For Pt5Th, the band gap is zero. Bismuth tellurium bromide is a semiconductor. Its band gap is 0.62 eV.